formula & method & static permittivity \\
\hline
ZnS & experiment & 8.5 \\
ZnS (cubic) & experiment & 8.4 \\
GaN (wurtzite) & experiment & 10 \\
CdF2 (Fm-3m, fluorite, 298 K) & experiment & 8.49 \\